Measured properties

- Fe(OH)3 (monoclinic): unit cell (experimental) a = 8.99 Å, b = 5.12 Å, c = 9.92 Å
- NpN (Fm-3m, NaCl type): unit cell (experimental) a = 4.89 Å